formula	melting point (measured) [°C]
BeO (P63mc, wurtzite)	2520
Gd2B5 (monoclinic)	2100
Pb13O6Cl9Br5 (Fmm2, endothermic peak, compound decomposes)	508
SrCdGeSe4 (orthorhombic, congruent)	860
Al (fcc)	660.45
NdAlO3 (trigonal)	2060
RbV(SO4)2(H2O)12	64
(La0.20Sm0.20Dy0.21Er0.20Nd0.19)2O3	2456
MnI2 (in vacuum)	613
Y	1525
Ca2Fe2O5 (incongruent, dissociates on melting)	1436
Hg (solid)	-39.44